Reported measurements

- Ga2O3 (C2/m, β, E2 trap, Fe3+ on Ga site, Czochralski-grown, for Fe): defect level below the conduction band (measured) 0.74 eV
- Si (acceptor, substitutional, for Pd): defect level below the conduction band (measured) 0.21 eV
- Si (deeper gold level, approximate, for Au): defect level below the conduction band (measured) 0.55 eV
- GaAs (donor, for Ge): defect level below the conduction band (measured) 0.00608 eV
- Si (acceptor, the divacancy level nearest midgap, for divacancy): defect level below the conduction band (measured) 0.43 eV
- Si (donor (0/+), interstitial B, electron-irradiated, approximate, for B): defect level below the conduction band (measured) 0.12 eV
- ZnO (donor, ionisation of singly ionised vacancy, for O vacancy): defect level below the conduction band (measured) 0.44 eV
- Ge (double acceptor, substitutional, second acceptor level, for Ni): defect level below the conduction band (measured) 0.3 eV
- Si (acceptor (-/0), activation enthalpy, n-type, for NiH2 complex): defect level below the conduction band (measured) 0.6 eV
- Si (donor, substitutional, ionisation energy, for As): defect level below the conduction band (measured) 0.054 eV
- Si (donor, for W): defect level below the conduction band (measured) 0.81 eV
- Si (for V): defect level below the conduction band (measured) 0.41 eV
- Si (double acceptor, substitutional, for Ni): defect level below the conduction band (measured) 0.07 eV
- ZnO (donor, first ionisation (0/+), for Zn interstitial): defect level below the conduction band (measured) 0.05 eV
- GaN (acceptor, split interstitial, Fermi level pinning after irradiation, for N interstitial): defect level below the conduction band (measured) 1 eV
- Ge (substitutional, double acceptor (-/2-), apparent activation energy, for Co): defect level below the conduction band (measured) 0.325 eV
- SiC (P63mc, 4H, donor, C site, one of two inequivalent sites, for N): defect level below the conduction band (measured) 0.124 eV
- Si (for vacancy-As complex (E center)): defect level below the conduction band (measured) 0.42 eV
- Ge (triple acceptor, second level, substitutional, for Au): defect level below the conduction band (measured) 0.2 eV
- SiC (film, 6H, donor, hexagonal site, implanted epilayer, approximate, for P): defect level below the conduction band (measured) 0.08 eV
- Ge (second acceptor level (2-/-) of E centre, enthalpy of ionisation, corrected for capture barrier, for Bi-vacancy pair): defect level below the conduction band (measured) 0.265 eV
- SiC (6H, electron trap T2, hexagonal site, n-type N-doped, DLTS activation energy, tentative assignment, for silicon vacancy-nitrogen complex): defect level below the conduction band (measured) 0.64 eV
- GaP (acceptor, one of two levels, for Fe): defect level below the conduction band (measured) 0.26 eV
- InP (deep acceptor, Fe3+/Fe2+, for Fe): defect level below the conduction band (measured) 0.63 eV